Experimental results

[lab-measured] TeO2 (paratellurite, extrinsic, below 400 C, for O, along c): activation energy of ionic conduction = 0.54 eV
[lab-measured] AgAl11O17 (β-alumina, for Ag): activation energy of ionic conduction = 0.17 eV
[lab-measured] Li1.5Al0.5Ge1.5(PO4)3 (ceramic, NASICON-type, melt-quenched and spark plasma sintered, for Li): activation energy of ionic conduction = 0.38 eV
[lab-measured] LiNbO3 (Fe-doped, low hydrogen content, for Li): activation energy of ionic conduction = 1.4 eV
[lab-measured] Li3OCl (Pm-3m, anti-perovskite, for Li): activation energy of ionic conduction = 0.26 eV
[lab-measured] (ZrO2)0.905(Y2O3)0.095 (cubic, from conductivity times T, oxygen vacancy conduction, high temperature, for O): activation energy of ionic conduction = 0.83 eV
[lab-measured] Na2CuP1.5As0.5O7 (C2/c, ceramic, β-Na2CuP2O7 type, 88% dense, for Na): activation energy of ionic conduction = 0.6 eV
[lab-measured] Sr0.65Bi0.35F2.35 (for F): activation energy of ionic conduction = 0.56 eV